Ag0.0505TaS2 (apparent (chemical) diffusion, intercalated Ag, for Ag, 321 to 365 K) by measurement -> activation energy of diffusion 48 kJ/mol